composition	zone-centre LO phonon (measured) [meV]
GaAs (F-43m, zinc blende, 300 K)	36
NaI (from spacing of free-exciton LO sidebands, 4.2 K)	21
ZnSe0.96S0.04 (spacing of bound-exciton LO replicas, 4.2 K)	32
Hg0.788Cd0.212Te (CdTe-like mode)	20
GaP (heavily doped p-n junction, 4.2 K)	51
InAs (film, from phonon-assisted bound-exciton recombination, 1.4 K)	30
Cd0.55Mn0.45Te (CdTe-like LO1 mode, 300 K)	19
CdS (P63mc, wurtzite, 4 K)	38
InP (low temperature, from replica spacing)	43
Ga0.27In0.73P0.40As0.60 (F-43m, zincblende, LO2, lower of two LO modes)	32
AlP (F-43m, zincblende)	62
AgBr (1.8 K)	17